composition, source, unit cell
RbHZn2(PO4)2 (293 K), experimental, "a = 5.248 Å, b = 8.892 Å, c = 9.702 Å"
"CuCo2S4 (Fd-3m, spinel)", experimental, a = 9.477 Å
"Ni2MnSb (Fm-3m, L2_1)", experimental, a = 6.001 Å
"LaCuMg2 (Fm-3m, BiF3 type)", experimental, a = 7.302 Å
"B44Al3C2 (P42/nnm, diamond-type boron, tetragonal)", experimental, "a = 12.55 Å, c = 10.18 Å"
La2Fe1.76S5 (orthorhombic), experimental, "a = 4.001 Å, b = 32.936 Å, c = 11.291 Å"
"Sr2RhO4 (I4/mmm, K2NiF4 type, sample not phase-pure)", experimental, "a = 3.85 Å, c = 12.9 Å"
C (graphite), experimental, "a = 2.461 Å, c = 6.708 Å"